The energy gap is 0 eV for Zr₃Al₂ and 0 eV for NiAl₃.